Measurements on Ti5Si3 (hexagonal, 100 g load) yield a microindentation hardness of 1000 kgf/mm². By experiment, one obtains for TaSi2 (100 g load, 293 K) a microindentation hardness of 1200 kgf/mm². By experiment, one obtains for Ge ((111) face, 298 K) a microindentation hardness of 770 kgf/mm². Measurements on HfC0.62 (load 50 g) yield a microindentation hardness of 1810 kgf/mm². By experiment, one obtains for Mo2B (I4/mcm, C16, tetragonal, 50 g load) a microindentation hardness of 2500 kgf/mm². By experiment, one obtains for WC (ceramic, 50-100 g load, hot-pressed and annealed, carbidized at 1800-1850 C) a microindentation hardness of 2450 kgf/mm². By experiment, one obtains for CrSi (cubic) a microindentation hardness of 1005 kgf/mm². Measurements on WB (50 g load) yield a microindentation hardness of 3700 kgf/mm². Measurements on Ga2Se3 (20 g load) yield a microindentation hardness of 316 kgf/mm². Measurements on C (diamond, 50 g load) yield a microindentation hardness of 8000 kgf/mm². By experiment, one obtains for TbB4 a microindentation hardness of 1900 kgf/mm². By experiment, one obtains for Ni3B (Pnma, polycrystal, Fe3C type, 50 g load, approximate value, annealed cast alloy) a microindentation hardness of 1145 kgf/mm².